Values from experiment

compound, source, hyperfine field [kOe]
"YbFe2 (Fd-3m, polycrystal, MgCu2 type, single Fe site, easy direction [100], for Fe, 5 K)", experimental, 206
"Co2MnGa (Fm-3m, L21, dilute 57Fe impurity on Co site, from 57Co doping; field negative, for Fe)", experimental, 75
"Sr2Fe1.04Ru0.96O6 (Pnma, polycrystal, Fe3+ major subspectrum, wide distribution, for Fe, 4.2 K)", experimental, 516
"Fe3B (crystalline compound, middle-field of three inequivalent Fe sites, for Fe)", experimental, 275
"Co2MnSn (Fm-3m, L21, dilute 57Fe impurity on Co site, from 57Co doping; field negative, for Fe)", experimental, 115
"Fe3Ga (site A, for Fe, 298 K)", experimental, 204
"Fe7S8 (monoclinic pyrrhotite, six-peak spectrum 3, for Fe, 77 K)", experimental, 267
"Fe (dilute 133Cs impurity from implanted 133Xe, high-field (substitutional) site, for Cs, 4.2 K)", experimental, 280
"U(Pt0.95Pd0.05)3 (antiferromagnetic state, for Pt)", experimental, 32
"Fe (dilute implanted impurity, substitutional site (133Xe source), for Cs)", experimental, 276
"Y3Fe5O12 (tetrahedral Fe3+ site, for Fe, 300 K)", experimental, 392
"Eu0.5Ba0.5 (saturation value, for Eu)", experimental, 206
"EuMg2 (extrapolated to 0 K, for Eu)", experimental, 161
"GdFe2 (amorphous, average over Fe sites, extrapolated to 0 K, for Fe)", experimental, 248
"MnF2 (internal field, antiferromagnetic state, near 0 K, for Mn)", experimental, 650
"FeOOH (akaganeite (β), second of three subspectra, for Fe, 4 K)", experimental, 478
"Fe80P13C7 (amorphous, mean over sites, approximate, as-quenched, for Fe, 298 K)", experimental, 245
"Eu3O4 (Eu2+ site, for Eu, 1.2 K)", experimental, 305
"Ni (average field, sign negative, for Ni)", experimental, 76
"Co0.3Fe0.7Si (approximate, for Fe, 0.037 K)", experimental, 20
"FeOOH (α, for Fe, 300 K)", experimental, 364
"Fe3O4 (powder, magnetite, spinel, A site, prepared from ferrous sulfate, for Fe)", experimental, 492
"Fe0.875S (monoclinic pyrrhotite, site with 28% of Fe, for Fe, 298 K)", experimental, 227
"ErAl3 (hexagonal, higher-field Er site of two, extrapolated to 0 K, for Er, 0 K)", experimental, 6450